{"formula": "ZnO (P63mc, wurtzite, for Zn-O)", "source": "measured", "bond length [Å]": 2}
{"formula": "La2Cu0.5Mn1.5O6 (Pnma, powder, orthorhombic perovskite, Mn(Cu)-O2 longer, mixed Mn/Cu site, for Mn-O, 298 K)", "source": "measured", "bond length [Å]": 2.0006}